Values from experiment

## ZnSe (linear extrapolation to 0 K from data above 100 K, 0 K)
Experimental results
static permittivity: 8.8

## SrCO3 (strontianite, mineral, radio to microwave frequency)
Experimental results
static permittivity: 7